Experimental results

## Ge (donor, for Bi)
Measured results
defect level below the conduction band: 13 meV

## GaAs (shallow donor, 1S-2P energy plus calculated 2P binding energy, for Se, 4.2 K)
Measured results
defect level below the conduction band: 5.789 meV

## Si (double donor, first level, annealed 0.75 h, 1e14 cm-3 thermal donors, for oxygen thermal donor)
Measured results
defect level below the conduction band: 60 meV

## Al0.8Ga0.2As (donor, lowest reported value, for Si)
Measured results
defect level below the conduction band: 52 meV

## SiC (F-43m, 3C, donor, cubic site, for N)
Measured results
defect level below the conduction band: 56.5 meV

## GaP (donor, Ga site, thermal, extrapolated to infinite dilution, for Si)
Measured results
defect level below the conduction band: 83.4 meV

## Si (double donor, shallow level, photoionization threshold, formed at 600 C, for oxygen-related donor)
Measured results
defect level below the conduction band: 19.8 meV

## Si (donor, 1s(T2) excited state, for P)
Measured results
defect level below the conduction band: 33.9 meV

## Al0.25Ga0.75As (film, apparent thermal emission activation energy, Se-doped MOVPE layer, for EL2)
Measured results
defect level below the conduction band: 950 meV

## GaAs (donor, As site, for Se)
Measured results
defect level below the conduction band: 5.789 meV

## Ge (donor, substitutional, for Bi)
Measured results
defect level below the conduction band: 12.8 meV

## SiC (P63mc, 6H, donor, quasi-cubic site k2, for N)
Measured results
defect level below the conduction band: 145 meV

## GaAs (donor, Ga site, for C)
Measured results
defect level below the conduction band: 5.913 meV

## GaP (donor, Ga site, optical, for Si)
Measured results
defect level below the conduction band: 85.1 meV

## Ge (donor, neutral Sb ionization threshold, strained surface layer (high-stress case), low temperature, for Sb)
Measured results
defect level below the conduction band: 9.9 meV

## Si (double donor, neutral Se0 (0/+), isolated Se, B-center, for Se)
Measured results
defect level below the conduction band: 306.6 meV

## CuInS2 (film, donor, p-type film, for S vacancy)
Measured results
defect level below the conduction band: 43 meV

## C (diamond, donor, from pair-spectrum simulation, uncertainty 50 meV, for P)
Measured results
defect level below the conduction band: 630 meV

## SiC (P63mc, 6H, donor, cubic carbon site, for N)
Measured results
defect level below the conduction band: 142.4 meV

## Si (donor, substitutional, for P)
Measured results
defect level below the conduction band: 45.8 meV

## P (black phosphorus, orthorhombic, donor, activation energy, approximate, for Te)
Measured results
defect level below the conduction band: 39 meV

## Si (neutral substitutional donor, ground state 1s(A1), for Se)
Measured results
defect level below the conduction band: 306.63 meV

## Ge (donor, ground state A1, for Sb)
Measured results
defect level below the conduction band: 10.19 meV

## SiC (P63mc, 4H, donor, cubic-like site, for N)
Measured results
defect level below the conduction band: 124 meV

## Si (double donor, interstitial, singly ionised Mg+, for Mg)
Measured results
defect level below the conduction band: 256.5 meV

## Si (double donor, first level, approximate, shallower with longer annealing, for oxygen thermal donor)
Measured results
defect level below the conduction band: 60 meV

## Ga2O3 (C2/m, β, donor, donor density 1.4e17 cm-3, EFG bulk, for Si)
Measured results
defect level below the conduction band: 31 meV

## CdS (donor, from fit to carrier concentration versus temperature, for In)
Measured results
defect level below the conduction band: 27 meV

## GaN (donor, S on N site, near sulfide-treated surface, for S)
Measured results
defect level below the conduction band: 59 meV

## GaN (donor, for Si)
Measured results
defect level below the conduction band: 30.2 meV

## CuInTe2 (donor, tentative assignment, n-type In-annealed sample, compensated, for In on Cu antisite, 150 to 300 K)
Measured results
defect level below the conduction band: 58 meV

## SiC (P63mc, 6H, donor, k1 site, for V)
Measured results
defect level below the conduction band: 1635 meV